{"formula": "MnO", "source": "experimental", "Néel temperature [K]": 115}